Task: give the experimental result for CuF2(H2O)2 (shortest bonds of distorted octahedron, for Cu-F).
Answer: bond length 1.9 Å

Q: What bond length has been measured for Be(CN)2 (tetrahedral metal coordination)?
A: 1.718 Å.

Task: give the experimental result for KOsNBr4(H2O)2 (Cmc21, for Os-N).
Answer: bond length 1.67 Å

Task: give the experimental result for Yb2SiO5 (RE Oxy B type, mean around non-silicate oxygen, 4-coordinated by Yb, for Yb-O).
Answer: bond length 2.24 Å

Task: give the experimental result for NdCo4B4 (P42/n, NdCo4B4 type, for Co-Co).
Answer: bond length 2.46 Å

Q: What bond length has been measured for NaAlO2 (R-3m, α-NaFeO2 type, high-pressure form, synthesised at 110 kbar and 900 C, for Al-O)?
A: 1.92 Å.

Task: give the experimental result for Pr0.97Co4Sb9.52Ge2.61 (polycrystal, filled skutterudite, guest to mixed Sb/Ge site, for Pr-Sb).
Answer: bond length 3.361 Å

Task: give the experimental result for DyAl (DyAl type, oP16, for Dy-Dy).
Answer: bond length 3.28 Å

Task: give the experimental result for Cs (bcc, for Cs-Cs, 100 K).
Answer: bond length 5.25 Å

Q: What bond length has been measured for MoO2 (short metal-metal bond, for Mo-Mo)?
A: 2.5 Å.

Task: give the experimental result for Zn(H2O)6Zn3(Re6Se8(CN)6)2(H2O)18 (mean distance, for Zn-O).
Answer: bond length 2.126 Å

Task: give the experimental result for YTaO4 (powder, M' (monoclinic), shortest of three distances, doped with 5 mol% Eu3+ and Tb3+, for Ta-O).
Answer: bond length 1.87 Å

Q: What bond length has been measured for ErP (Fm-3m, NaCl type (B1), for Er-P)?
A: 2.798 Å.

Q: What bond length has been measured for Pt (Fm-3m, (111) face, fcc, on (111) surface, for Pt-Pt, 4 K)?
A: 2.78 Å.

Q: What bond length has been measured for MoOCl3 (for Mo-O)?
A: 1.6 Å.

Q: What bond length has been measured for Na12Mg7(SO4)13(H2O)15 (R-3, loeweite, Na(2) site, shortest, for Na-O)?
A: 2.31 Å.